BaF2 (Fm-3m, fluorite, extrinsic, Eu-doped, for F) was studied experimentally, and its activation energy of diffusion equals 0.62 eV.

As measured, Fe (Fm-3m, austenite, 0-0.7 at% Ti, for Ti, 1348 to 1498 K) is found to have an activation energy of diffusion of 2.6014 eV.